Q: What refractive index has been measured for SiO (film, nominal value)?
A: 1.9.

Q: What refractive index has been measured for Fe2SiO4 (Pnma, at 589 nm, fayalite, least principal value)?
A: 1.8.

Q: What refractive index has been measured for NaNO3 (at 656 nm, in the basal plane, 298 K)?
A: 1.6.

Task: give the experimental result for CdS (at 600 nm, along c, 293 K).
Answer: refractive index 2.5

Q: What refractive index has been measured for Al0.15Ga0.35In0.5P (at 615 nm)?
A: 3.5.

Task: give the experimental result for Al2O3 (R-3c, at 589 nm, corundum, synthetic, greatest principal value).
Answer: refractive index 1.8

Task: give the experimental result for NaH2PO4(H2O) (orthorhombic, single listed value).
Answer: refractive index 1.5

Q: What refractive index has been measured for CdTe (at 10000 nm, 297.5 K)?
A: 2.7.

Task: give the experimental result for TiO2 (film, at 530 nm, evaporated from TiO, substrate 350 C).
Answer: refractive index 2.5

Q: What refractive index has been measured for Zn5(CO3)2(OH)6 (C2/m, at 589 nm, hydrozincite, middle principal value)?
A: 1.7.

Q: What refractive index has been measured for SrTiO3 (at 404.7 nm)?
A: 2.6.

Task: give the experimental result for PbWO4 (at 589 nm, stolzite, tetragonal).
Answer: refractive index 2.3

Q: What refractive index has been measured for Pb11CrO16 (P6322, at 589 nm, santanaite, along c)?
A: 2.1.

Q: What refractive index has been measured for MnZn2(SiO4)(OH)2 (P21/c, at 589 nm, hodgkinsonite, least principal value)?
A: 1.7.

Q: What refractive index has been measured for (MgCO3)4Mg(OH)2(H2O)8 (at 589 nm, least principal value)?
A: 1.5.

Task: give the experimental result for BeO (at 589 nm, before irradiation, greatest principal value).
Answer: refractive index 1.7

Task: give the experimental result for KLaSiO4 (at 589 nm, hexagonal, in the basal plane).
Answer: refractive index 1.9

Q: What refractive index has been measured for NaAlSi2O6(H2O) (at 589 nm, analcite)?
A: 1.5.

Task: give the experimental result for As2S3 (amorphous, at 12000 nm).
Answer: refractive index 2.4

Q: What refractive index has been measured for TiO2 (film, at 600 nm, deposited on substrate at 300 C, 298 K)?
A: 2.4.

Task: give the experimental result for LiBr (extrapolated to infinite wavelength).
Answer: refractive index 1.8

Task: give the experimental result for Cu2OSO4 (at 589 nm, middle principal value).
Answer: refractive index 1.8

Q: What refractive index has been measured for Ta2O5 (amorphous, film)?
A: 2.1.

Task: give the experimental result for SrSO4 (at 589 nm, orthorhombic, greatest principal value).
Answer: refractive index 1.6